Measured properties

## NaAlSi3O8 (albite, 298 K)
Lab-measured results
elastic constant C12: 36 GPa

## C (Fd-3m, diamond, 300 K)
Lab-measured results
elastic constant C12: 124.5 GPa

## NbC (Fm-3m, rock salt)
Lab-measured results
elastic constant C12: 200 GPa

## Er (P63/mmc, hcp, adiabatic, 300 K)
Lab-measured results
elastic constant C12: 29.26 GPa

## KNbO3 (orthorhombic perovskite, polar axis c, 295 K)
Lab-measured results
elastic constant C12: 96 GPa

## BeO (P63mc, wurtzite, adiabatic, 298 K)
Lab-measured results
elastic constant C12: 126.5 GPa

## Ca5(PO4)3F (fluorapatite, natural crystal, 298 K)
Lab-measured results
elastic constant C12: 44.5 GPa

## AgCl (cerargyrite, 298 K)
Lab-measured results
elastic constant C12: 36.2 GPa

## K
Lab-measured results
elastic constant C12: 3.33 GPa

## Na (low reliability, 299 K)
Lab-measured results
elastic constant C12: 6.22 GPa

## RbBr (Fm-3m, rock-salt)
Lab-measured results
elastic constant C12: 4.9 GPa

## GaAs
Lab-measured results
elastic constant C12: 53 GPa

## UPt3 (P63/mmc, hexagonal, 300 K)
Lab-measured results
elastic constant C12: 144 GPa

## Au (isothermal, 293 K)
Lab-measured results
elastic constant C12: 156.8 GPa

## SrO (200 K)
Lab-measured results
elastic constant C12: 42 GPa

## Sn (white, 77 K)
Lab-measured results
elastic constant C12: 57.9 GPa

## Au (Fm-3m, fcc, 298 K)
Lab-measured results
elastic constant C12: 163.8 GPa

## SrO (Fm-3m, rock salt, 298 K)
Lab-measured results
elastic constant C12: 49.08 GPa

## NiAl (Pm-3m, B2, 1173 K)
Lab-measured results
elastic constant C12: 121 GPa

## La2CuO4 (orthorhombic, axis 3 normal to Cu-O planes; in-plane axes 1 and 2 not distinguished, 297 K)
Lab-measured results
elastic constant C12: 90.4 GPa

## Si (pure, 298 K)
Lab-measured results
elastic constant C12: 63.94 GPa

## ZrC (carbon-deficient, ZrC0.89 to ZrC0.94, 298 K)
Lab-measured results
elastic constant C12: 98.7 GPa

## RbBr (fcc, adiabatic, 300 K)
Lab-measured results
elastic constant C12: 4.93 GPa

## KF (300 K)
Lab-measured results
elastic constant C12: 16 GPa